Experimental results

Q: What unit cell has been measured for Y2Ge3 (P6/mmm, AlB2 type)?
A: a = 3.935 Å, c = 4.139 Å.

Task: give the experimental result for Mg2SiO4 (forsterite, 298 K).
Answer: unit cell a = 4.75 Å, b = 10.187 Å, c = 5.977 Å

Task: give the experimental result for Ca14(OH)8(Si8O20)(Si8O20)2(Fe9(OH)14) (tungusite).
Answer: unit cell a = 9.714 Å, b = 9.721 Å, c = 22.09 Å

Q: What unit cell has been measured for LuBi (Fm-3m, NaCl type)?
A: a = 6.156 Å.